By experiment, one obtains for SiC (wurtzite, A1, along c) a zone-centre TO phonon of 788 cm⁻¹. By experiment, one obtains for LiF (main mode of two-oscillator fit, 295 K) a zone-centre TO phonon of 306 cm⁻¹.